In the laboratory, AgGaS2 (I-42d, along c, 300 K) shows a static permittivity of 8.5.

In the laboratory, SrBi2Ta2O9 (film, epitaxial c-axis-oriented film, 20-170 nm thick, along c) shows a static permittivity of 55.

In the laboratory, Pb0.8Sn0.2Te (film, 1.4e+16 carriers per cm³, n-type, at 9 GHz, epitaxial layer, 77 K) shows a static permittivity of 1850.

According to lab measurements, LiTaO3 (trigonal, unclamped, in the basal plane) has a static permittivity of 51.